In the laboratory, Ga0.47In0.53As (doping 1e16 cm-3, 300 K) shows a hole mobility of 300 cm²/(V s).
According to lab measurements, CdSnAs2 (6e+17 carriers per cm³, p-type) has a hole mobility of 190 cm²/(V s).
According to lab measurements, Ga0.47In0.53As (film, p-type, Mn-doped, MBE layer, maximum reported, hole concentration below 1e17 cm-3) has a hole mobility of 170 cm²/(V s).
According to lab measurements, CoSb3 (Im-3, 1.2e+18 carriers per cm³, skutterudite, p-type, 298 K) has a hole mobility of 2840 cm²/(V s).
In the laboratory, Ge (cubic, 300 K) shows a hole mobility of 2000 cm²/(V s).
In the laboratory, CsSnI3 (Pnma, 1e+17 carriers per cm³, black orthorhombic perovskite (B-γ), p-type, Hall, 298 K) shows a hole mobility of 585 cm²/(V s).
In the laboratory, CuAlO2 (film, p-type, sputtered) shows a hole mobility of 0.4 cm²/(V s).
In the laboratory, CdTe (F-43m, zincblende, 300 K) shows a hole mobility of 100 cm²/(V s).